Values from experiment

composition & method & Curie temperature [K] \\
\hline
La1.2Sr1.8Mn2O7 & experiment & 126 \\
Ba3Fe2ReO9 (hexagonal perovskite, ferrimagnetic) & experiment & 243 \\
La2Fe14B & experiment & 530 \\
Ga0.97Mn0.03As (film, as-grown, 120 nm thick, approximate) & experiment & 70 \\
Tb5Si2Ge2 (P21/c, polycrystal, monoclinic Gd5Si2Ge2 type) & experiment & 100.1 \\
MnSi (cubic, helical ground state) & experiment & 29 \\
Ga0.95Mn0.05As (film, 2.5e+20 carriers per cm³, approximate, 50 nm film annealed at 200 C) & experiment & 100 \\
Mn5Ge3C0.6 (film, 15 nm epitaxial film on Ge(111)) & experiment & 425 \\